Laboratory data

## Zn8Ag5 (incongruent)
Experimental results
melting point: 665 °C

## CsF
Experimental results
melting point: 715 °C

## ZnBr2(H2O)2 (Immm)
Experimental results
melting point: 37 °C

## CsCuZnS2
Experimental results
melting point: 985 °C